[measured] TiFeH1.03 (β, for H, 350 to 413 K): diffusion prefactor D0 = 4.2e-07 cm²/s
[measured] Ge (for Ge, 1039 to 1201 K): diffusion prefactor D0 = 7.7 cm²/s
[measured] Pd0.8Ag0.2 (for H): diffusion prefactor D0 = 0.00233 cm²/s
[measured] Pu (γ (orthorhombic), for Pu): diffusion prefactor D0 = 0.038 cm²/s
[measured] Pb0.93In0.07 (for Ag): diffusion prefactor D0 = 0.035 cm²/s
[measured] KAlSi3O8 (orthoclase, for Sr, 1073 to 1143 K): diffusion prefactor D0 = 0.0006 cm²/s
[measured] W (for N, 1573 to 2273 K): diffusion prefactor D0 = 0.0024 cm²/s
[measured] Ti (Im-3m, β, below about 1200 C, for Zr): diffusion prefactor D0 = 0.0047 cm²/s